As measured, Ga3Pu (incongruent) is found to have a melting point of 1100 °C. BeO (ceramic, ceramic of density 2.8 g/cm3) was studied experimentally, and its melting point equals 2570 °C. NaNO2 was studied experimentally, and its melting point equals 280 °C. As measured, SiO2 is found to have a melting point of 1721 °C. As measured, Yb2O3 (cubic) is found to have a melting point of 2335 °C. As measured, Na5Zr2F13 (α, incongruent) is found to have a melting point of 640 °C. Cr5Si3 was studied experimentally, and its melting point equals 1650 °C. TiO (Fm-3m, NaCl type) was studied experimentally, and its melting point equals 1760 °C. BeCl2 was studied experimentally, and its melting point equals 399 °C. As measured, CsBr (Pm-3m, CsCl type) is found to have a melting point of 640 °C. As measured, La2(MoO4)3 is found to have a melting point of 1015 °C. As measured, Tl2Ba2Ca2Cu3O10 (Tl-2223, approximate) is found to have a melting point of 925 °C. As measured, Cu2GeS3 is found to have a melting point of 956 °C. As measured, K2TaF7 (β) is found to have a melting point of 775 °C. Cu2HgSnS4 (tetragonal) was studied experimentally, and its melting point equals 845 °C. As measured, Co (freezing point) is found to have a melting point of 1492 °C. As measured, Na4SiO4 (melts with decomposition) is found to have a melting point of 1120 °C. CsI (Tl-activated) was studied experimentally, and its melting point equals 621 °C. P2O5 was studied experimentally, and its melting point equals 583 °C. As measured, Fe2O3 is found to have a melting point of 1548 °C. LiBr was studied experimentally, and its melting point equals 552 °C. As measured, AuBr3 (melt decomposes) is found to have a melting point of 160 °C. NiTi was studied experimentally, and its melting point equals 1310 °C. Mn was studied experimentally, and its melting point equals 1241 °C.